Measured properties

Researchers measured Bi3Ni (Pnma, X-ray density) and found that its density is 10.9 g/cm³.
Researchers measured Ba2Cu2Fe12O22 (Y-type, X-ray density) and found that its density is 5.45 g/cm³.
When KGaO2 (Pbca) is measured, the density is 3.78 g/cm³.
When Mg(OH)2 (brucite, 299 K) is measured, the density is 2.368 g/cm³.
Researchers measured ZrC (fcc) and found that its density is 6.56 g/cm³.
When NaNO3 (specific gravity 60/60 F, 289 K) is measured, the density is 2.257 g/cm³.
Researchers measured La2Be2O5 (C2/c, monoclinic, X-ray density) and found that its density is 6.061 g/cm³.
Researchers measured MgCl2(H2O)6 (C2/m, bischofite) and found that its density is 1.604 g/cm³.
When Al(OH)3 (powder, gibbsite, specific gravity, typical commercial Bayer product) is measured, the density is 2.42 g/cm³.
Researchers measured GaSbO4 (powder, tetragonal, experimental density) and found that its density is 6.54 g/cm³.
Researchers measured OsAs2 (Pnnm, loellingite) and found that its density is 11.191 g/cm³.
When Mg(OH)2 (P-3m1, brucite, given as specific gravity) is measured, the density is 2.38 g/cm³.